Reported measurements

By experiment, one obtains for FeAl2O4 a bulk modulus of 211 GPa.

Measurements on Ce7Ni3 (298 K) yield a bulk modulus of 25 GPa.

By experiment, one obtains for RbCl (Fm-3m, rock salt, isothermal, from single-crystal elastic constants, 298 K) a bulk modulus of 16 GPa.

By experiment, one obtains for Mg0.9865In0.0135 (hexagonal, derived from measured stiffnesses, Voigt and Reuss averages equal, 298 K) a bulk modulus of 36 GPa.

By experiment, one obtains for Mg1.8Fe0.2SiO4 (olivine, isothermal, isotropic average, 1500 K) a bulk modulus of 101 GPa.

By experiment, one obtains for Fe0.95Ni0.05 (α (bcc), isothermal) a bulk modulus of 156 GPa.

Measurements on KCl (isothermal, 298 K) yield a bulk modulus of 17 GPa.

By experiment, one obtains for SrF2 (Fm-3m, fluorite, adiabatic, 298 K) a bulk modulus of 71 GPa.

Measurements on SiO2 (amorphous, 293 K) yield a bulk modulus of 38 GPa.

By experiment, one obtains for NaI a bulk modulus of 16 GPa.

By experiment, one obtains for C (Fd-3m, diamond, from single-crystal elastic constants, 298 K) a bulk modulus of 417 GPa.

Measurements on K0.7Na0.3AlSi3O8 (hollandite-I (liebermannite), Birch-Murnaghan fit below 16 GPa, K' fixed at 4, 298 K) yield a bulk modulus of 214 GPa.

By experiment, one obtains for MgAl2O4 (Fd-3m, spinel, sample density 3.510 g/cm3, 98% of X-ray density, 298 K) a bulk modulus of 217 GPa.

By experiment, one obtains for Cu0.773Zn0.227 (from single-crystal elastic constants, 300 K) a bulk modulus of 120 GPa.

Measurements on EuS yield a bulk modulus of 60 GPa.

By experiment, one obtains for Si (Fd-3m, diamond, 0 K) a bulk modulus of 98 GPa.